Values from experiment

- CrTa3S6 (approximate): Curie temperature (lab-measured) 170 K
- Ce3Fe25.0Cr4.0H5.4 (C2/m, powder): Curie temperature (lab-measured) 398 K
- ErCo1.5Al0.5 (Fd-3m, C15): Curie temperature (lab-measured) 30 K
- UCoGe (Pnma, TiNiSi type): Curie temperature (lab-measured) 3 K
- HoAl (orthorhombic): Curie temperature (lab-measured) 26 K
- Eu0.99Gd0.01Se (3.1e+18 carriers per cm³): Curie temperature (lab-measured) 8 K
- Eu0.95Fe4Sb12 (polycrystal, filled skutterudite, ferrimagnetic onset): Curie temperature (lab-measured) 88 K
- Sm2Fe17N3: Curie temperature (lab-measured) 749 K
- MnSi (described as weakly ferromagnetic): Curie temperature (lab-measured) 29 K
- Eu0.6Y2.4Ga1.1Fe3.9O12: Curie temperature (lab-measured) 400 K
- Tb0.1Ho0.9: Curie temperature (lab-measured) 22 K
- La0.65Ca0.35MnO3: Curie temperature (lab-measured) 248 K
- Sr2CrWO6 (double perovskite, ferrimagnet, approximate): Curie temperature (lab-measured) 460 K
- Mn0.9Zn0.1Fe2O4: Curie temperature (lab-measured) 533 K
- La0.4Eu0.3Ba0.3MnO3 (polycrystal): Curie temperature (lab-measured) 142 K
- Pr0.8Na0.2MnO3: Curie temperature (lab-measured) 115 K
- MnB: Curie temperature (lab-measured) 578 K
- ThCo4Fe: Curie temperature (lab-measured) 585 K
- Ni0.80Zn0.175Co0.04Fe1.985O4 (ceramic): Curie temperature (lab-measured) 765 K
- LaKMnMoO6 (double perovskite): Curie temperature (lab-measured) 180 K
- Ni44.4Mn36.2Sn14.9Cu4.5 (Fm-3m, polycrystal, cubic Heusler austenite, approximate value, austenite phase): Curie temperature (lab-measured) 350 K
- TmAu4: Curie temperature (lab-measured) 2 K
- Ba2CuF6 (Ba2ZnF6 type): Curie temperature (lab-measured) 8 K
- Fe3Pt (Fm-3m, disordered fcc): Curie temperature (lab-measured) 290 K